Values from experiment

[experimental] Zr (α (hcp), 273 to 373 K): linear thermal expansion coefficient = 6.3 10⁻⁶/K
[experimental] W (bcc, 873 K): linear thermal expansion coefficient = 4.6 10⁻⁶/K
[experimental] Y (α, along c, 298 K): linear thermal expansion coefficient = 20 10⁻⁶/K
[experimental] Sb (trigonal, along c, 298 K): linear thermal expansion coefficient = 16 10⁻⁶/K
[experimental] U (α, along [100], 298 to 923 K): linear thermal expansion coefficient = 36 10⁻⁶/K
[experimental] BaTiO3 (tetragonal perovskite, average over axes, 293 K): linear thermal expansion coefficient = 6.3 10⁻⁶/K
[experimental] GeO2 (amorphous): linear thermal expansion coefficient = 6 10⁻⁶/K
[experimental] B: linear thermal expansion coefficient = 8.5 10⁻⁶/K
[experimental] LiN2H5SO4 (β, orthorhombic, along b, 298 K): linear thermal expansion coefficient = 14 10⁻⁶/K
[experimental] W (mean linear, 273 to 373 K): linear thermal expansion coefficient = 4.4 10⁻⁶/K
[experimental] SiO2 (amorphous, fused silica, nominal, normal operating temperatures): linear thermal expansion coefficient = 0.63 10⁻⁶/K
[experimental] Ti74Nb23Zr2Ta0.7O0.3 (polycrystal, β, as cold-rolled, textured, contains martensite-like nanodomains, along rolling direction): linear thermal expansion coefficient = -18 10⁻⁶/K
[experimental] LaF3 (tysonite, in the basal plane, 300 K): linear thermal expansion coefficient = 17 10⁻⁶/K
[experimental] Zr2O(PO4)2 (ceramic, β, along c): linear thermal expansion coefficient = 5.6 10⁻⁶/K
[experimental] MnCO3 (rhodochrosite, along a, 297 to 773 K): linear thermal expansion coefficient = 1.8 10⁻⁶/K
[experimental] Ba (298 K): linear thermal expansion coefficient = 19 10⁻⁶/K